| composition | hyperfine field [kOe], measured |
|---|---|
| CuCr2Te4 (Fd-3m, spinel, for Cu, 77 K) | 38 |
| Eu0.2Gd0.8FeO3 (for Fe, 298 K) | 501 |
| CrO2 (one of two values found, for Cr) | 111 |
| Fe2.83O4 (Fe3+ A + B sites, for Fe, 77 K) | 517 |
| Fe3O4 (Fd-3m, magnetite, octahedral B site, for Fe, 296 K) | 461 |
| Fe3O4 (Fd-3m, magnetite, inverse spinel, tetrahedral A site, Fe3+, for Fe, 300 K) | 500 |
| Fe75P15C10 (amorphous, average of hyperfine field distribution, for Fe) | 230 |
| Yb2Fe14B (8j2 site, for Fe, 298 K) | 305 |
| Ni0.53Fe2.43O4 (spinel, Fe2+ sextet, site not settled, for Fe, 87 K) | 500 |
| Co (at dilute Te impurity nuclei from 125Sb doping, for Te) | 505 |
| TbFe2H4 (Fd-3m, C15, for H, 70 K) | 15 |
| Fe3O4 (higher-field of two non-identical sites, for Fe) | 507 |
| GdRh2Si2 (for Gd, 4.1 K) | 315 |
| Mn2CoSn (polycrystal, B2, third peak of distribution, disordered alloy, for Sn, 50 K) | 260 |
| Fe80B20 (amorphous, most probable field, low temperature (80 K or below), for Fe) | 290 |
| La2CuO4 (La site, antiferromagnetic phase, for La) | 1 |
| Fe2.83O4 (Fe3+ A site, for Fe, 298 K) | 490 |
| Eu (negative sign, for Eu) | 265 |
| CuFeS2 (chalcopyrite, for Fe, 295 K) | 356 |
| Ni74Fe26 (Ni3Fe-type ordered, mean field, Fe on Ni sites (antisite defects), for Fe) | 317 |
| EuS (Fm-3m, rock-salt, saturation value, Eu2+, Eu-151, for Eu) | 332 |
| Fe2.5Mn0.5Si (B site, second of two resolved fields, for Fe, 77 K) | 275 |
| Fe2B (first of two superimposed splittings, for Fe, 4.2 K) | 244 |
| Fe77Pd3B20 (amorphous, most probable field, low temperature (80 K or below), for Fe) | 285 |